Laboratory data

Experiment gives Ba7.81Ga15.72Si29.83 (6.3e+21 carriers per cm³, type I clathrate, 298 K) an electron mobility of 1.67 cm²/(V s).

Experiments find that PbS (purest material available, drift, 300 K) has an electron mobility of 600 cm²/(V s).

Experiments find that ZnO (P63mc, film, 1.9e+17 carriers per cm³, wurtzite, MBE film on c-sapphire, ZnO/MgO double buffer, n-type, Hall) has an electron mobility of 121 cm²/(V s).

Experiments find that SiC (P63mc, 6H, donor doping 1e16 cm-3, along c) has an electron mobility of 60 cm²/(V s).

Experiment gives BaSnO3 (La-doped, highest value, degenerate, Hall, 2 K) an electron mobility of 600 cm²/(V s).

Experiments find that CdS (lightly doped, 300 K) has an electron mobility of 340 cm²/(V s).

Experiments find that GaAs (film, 7e+17 carriers per cm³, n-type, Si-doped, 250 nm layer on Si, free of antiphase boundaries, Hall, 300 K) has an electron mobility of 2000 cm²/(V s).

Experiments find that Ag2S (β, n-type, temperature not stated for this phase) has an electron mobility of 160 cm²/(V s).

Experiments find that Si (typical bulk value) has an electron mobility of 1350 cm²/(V s).

Experiment gives GaP (film, n-type, LPE layer grown with excess Ga2O3 (O-doped), Hall, 1000 K) an electron mobility of 14.1 cm²/(V s).

Experiments find that InAs0.98Sb0.02 (3e+16 carriers per cm³, 77 K) has an electron mobility of 33000 cm²/(V s).

Experiment gives C (2.5e+18 carriers per cm³, graphite, majority carriers, natural single crystal, in the basal plane, 77 K) an electron mobility of 48600 cm²/(V s).

Experiment gives In2O3 (film, 4.9e+19 carriers per cm³, Sn and Zr co-doped, sputtered at 50 W, defective film) an electron mobility of 12.19 cm²/(V s).

Experiments find that Ga0.451In0.549As (film, 3.4e+15 carriers per cm³, nominally undoped, n-type, epitaxial on InP, Hall, 300 K) has an electron mobility of 9400 cm²/(V s).

Experiment gives GaN (film, 2e+18 carriers per cm³, n-type, undoped (11-20) epitaxial film on sapphire, 5 um thick) an electron mobility of 130 cm²/(V s).

Experiment gives SnO2 (film, 8e+20 carriers per cm³, F-doped, PLD film) an electron mobility of 15 cm²/(V s).

Experiment gives AlN (film, 7.3e+14 carriers per cm³, n-type, Si-doped 3.5e17 cm-3, 300 K) an electron mobility of 426 cm²/(V s).

Experiment gives VO2 (high-temperature, metallic phase, above transition, Hall, 353 K) an electron mobility of 0.35 cm²/(V s).

Experiment gives Ge (impurity concentration 1e16 cm-3, 300 K) an electron mobility of 3300 cm²/(V s).

Experiment gives InSb (approximate, 298 K) an electron mobility of 70000 cm²/(V s).

Experiments find that Al0.422Ga0.056In0.521As (film, undoped n-type, lattice-matched to InP, 298 K) has an electron mobility of 880 cm²/(V s).

Experiments find that SiC (P63mc, film, 1.5e+18 carriers per cm³, 6H, N-doped, homoepitaxial, Hall) has an electron mobility of 198 cm²/(V s).

Experiment gives ZnO (film, 1.7e+19 carriers per cm³, F doped, magnetron sputtered, as-grown, Hall, 298 K) an electron mobility of 4.7 cm²/(V s).

Experiments find that Ce0.100Co4Sb12 (2.8e+20 carriers per cm³, filled skutterudite, n-type, Hall, 298 K) has an electron mobility of 25 cm²/(V s).

Experiments find that ZnO (film, highly Al-doped, sputtered, highest value) has an electron mobility of 22 cm²/(V s).

Experiment gives In2O3 (film, 4e+20 carriers per cm³, Sn-doped, Sn/In 0.023, deposited at 435 C) an electron mobility of 3 cm²/(V s).

Experiments find that Hg5In2Te8 (B3 with superlattice, 298 K) has an electron mobility of 2000 cm²/(V s).

Experiment gives ZnO (P63mc, film, 3.5e+19 carriers per cm³, wurtzite, n-type, MOCVD film on sapphire) an electron mobility of 13.21 cm²/(V s).

Experiment gives CdTe (approximate value, 300 K) an electron mobility of 1000 cm²/(V s).

Experiments find that Ga2O3 (C2/m, β, Sn-doped n-type, floating-zone grown) has an electron mobility of 49.3 cm²/(V s).

Experiment gives Ga0.51In0.49P (film, 1e+16 carriers per cm³, n-type, Te-doped, MOCVD-grown) an electron mobility of 1020 cm²/(V s).

Experiment gives Mg2Ge (Fm-3m, 77 K) an electron mobility of 4335 cm²/(V s).